## BN (graphite-like, to diamond-like (sphalerite or wurtzite) form, approximate)
Measured results
transition pressure: 120 kbar

## HgI2 (red, to yellow form, increasing pressure)
Measured results
transition pressure: 13 kbar

## Si (amorphous, film, evaporated; to metallic distorted beta-Sn type)
Measured results
transition pressure: 100 kbar

## MnSe (Fm-3m, α, NaCl type, to NiAs type, approximate, 298 K)
Measured results
transition pressure: 90 kbar

## KCl (volume ratio drops 0.915 to 0.803, 298 K)
Measured results
transition pressure: 19.7 kbar

## ZnF2 (rutile, to distorted fluorite, cubic; approximate, 298 K)
Measured results
transition pressure: 70 kbar

## Co2SiO4 (Pnma, olivine, to spinel structure, 973 K)
Measured results
transition pressure: 70 kbar

## SrNi2P2 (orthorhombic, to collapsed tetragonal phase, 298 K)
Measured results
transition pressure: 4 kbar

## InP
Measured results
transition pressure: 100 kbar

## Mg2SiO4 (olivine, to orthorhombic beta phase, approximate, quenched runs, 1273 K)
Measured results
transition pressure: 120 kbar

## InSb (F-43m, zincblende, to body-centered tetragonal, metallic)
Measured results
transition pressure: 23 kbar

## Ce (α (fcc), to α' phase, 298 K)
Measured results
transition pressure: 51 kbar